- LaAlO3 (Pm-3m, ideal cubic perovskite): unit cell (experimental) a = 3.818 Å
- Na3AlF6 (cryolite): unit cell (experimental) b = 5.61 Å, c = 7.8 Å
- RbF: unit cell (experimental) a = 5.63 Å
- Si3N4 (P63/m, β): unit cell (experimental) a = 7.59 Å, c = 2.9 Å
- Y2Ba4Cu7O15 (approximate value): unit cell (experimental) c = 50 Å
- BaPtSi3 (I4mm, BaNiSn3 type): unit cell (experimental) a = 4.401 Å, c = 10.013 Å
- CuPb13Sb7S24 (meneghinite, orthorhombic): unit cell (experimental) a = 24.055 Å, b = 4.129 Å, c = 11.336 Å
- VO2 (P4/ncc, VO2 (A_L)): unit cell (experimental) c = 7.68 Å
- CsCuCl3 (α, hexagonal perovskite, 470 K): unit cell (experimental) a = 7.229 Å, c = 6.149 Å
- Ni3Sn4 (Ni3Sn4 type, monoclinic): unit cell (experimental) b = 4.064 Å
- Sr2ZnGe2OS6 (tetragonal): unit cell (experimental) a = 9.431 Å
- Sn0.375Pt0.625O2 (powder, orthorhombic CaCl2 type): unit cell (experimental) a = 4.571 Å, b = 4.625 Å, c = 3.172 Å
- Li8Al2Sb2O12 (monoclinic): unit cell (experimental) a = 5.068 Å, b = 8.769 Å, c = 5.136 Å
- Al72Cr16Cu12 (decagonal quasicrystal, rounded period along tenfold axis, along c): unit cell (experimental) c = 36 Å
- Fe2TiO5 (pseudobrookite, 298 K): unit cell (experimental) a = 9.767 Å, b = 9.947 Å, c = 3.717 Å
- Cu2CdSnSe4 (tetragonal): unit cell (experimental) a = 5.834 Å